Experimental results

## Cu0.795Sn0.205 (for Sn, 713 to 848 K)
Experimental results
activation energy of diffusion: 49.7 kcal/mol

## Bi2Se3 (for Sb, 633 to 813 K)
Experimental results
activation energy of diffusion: 29.5 kcal/mol

## U (Im-3m, γ, for Co, 1053 to 1353 K)
Experimental results
activation energy of diffusion: 12.6 kcal/mol

## Cu3Au (polycrystal, for Co, 923 to 1173 K)
Experimental results
activation energy of diffusion: 46 kcal/mol

## UO2 (self-diffusion, hyperstoichiometric UO2+x, 0.03 < x < 0.20, independent of x, for U)
Experimental results
activation energy of diffusion: 85 kcal/mol

## Fe (polycrystal, α, paramagnetic, for Mn, 1073 to 1173 K)
Experimental results
activation energy of diffusion: 52.5 kcal/mol

## Fe0.77Ni0.23 (for Fe, 1223 to 1473 K)
Experimental results
activation energy of diffusion: 65 kcal/mol

## Fe (Im-3m, α, δ, for S, 1023 to 1724 K)
Experimental results
activation energy of diffusion: 48.4 kcal/mol

## Ni0.9706Mo0.0294 (polycrystal, for C, 873 to 1173 K)
Experimental results
activation energy of diffusion: 38 kcal/mol

## Fe0.999999Bi0.000001 (for Fe, 1023 to 1163 K)
Experimental results
activation energy of diffusion: 70.34 kcal/mol

## Zr (Im-3m, polycrystal, β, second of two Arrhenius terms, for Ce, 1153 to 1873 K)
Experimental results
activation energy of diffusion: 74.1 kcal/mol

## Ti (polycrystal, β, lower-energy term of two, for Fe, 1173 to 1873 K)
Experimental results
activation energy of diffusion: 31.6 kcal/mol

## Nb (for Ni, 1223 to 1383 K)
Experimental results
activation energy of diffusion: 65.5 kcal/mol

## Mo (for Na, 1073 to 1373 K)
Experimental results
activation energy of diffusion: 21.25 kcal/mol

## CaTiSiO5 (titanite, for He)
Experimental results
activation energy of diffusion: 45 kcal/mol

## Ni0.65Au0.35 (for Ni, 1155 to 1213 K)
Experimental results
activation energy of diffusion: 39.6 kcal/mol